{"formula": "NaH2PO4(H2O)2 (at 671 nm, least principal value)", "source": "experimental", "refractive index": 1.4376}
{"formula": "ZnSe (long-wavelength limit, n infinity)", "source": "experimental", "refractive index": 2.429}
{"formula": "AgCl (at 2500 nm)", "source": "experimental", "refractive index": 2}
{"formula": "ZrO2 (film, at 600 nm)", "source": "experimental", "refractive index": 2.16}
{"formula": "BaFe2Si2O7 (at 589 nm, andremeyerite, least principal value)", "source": "experimental", "refractive index": 1.74}
{"formula": "LiAlSi2O6 (at 589 nm, β-spodumene, tetragonal, in the basal plane)", "source": "experimental", "refractive index": 1.518}
{"formula": "NH4H2PO4 (in the basal plane)", "source": "experimental", "refractive index": 1.5087}
{"formula": "Si", "source": "experimental", "refractive index": 3.42}
{"formula": "ZnS (cubic -43m)", "source": "experimental", "refractive index": 2.37}
{"formula": "Fe3(AsO4)2(H2O)8 (at 589 nm, parasymplesite, middle principal value)", "source": "experimental", "refractive index": 1.66}
{"formula": "CaF2 (Fm-3m, at 5300 nm, fluorite)", "source": "experimental", "refractive index": 1.395}
{"formula": "BaF2 (at 656.2 nm, 288 K)", "source": "experimental", "refractive index": 1.4724}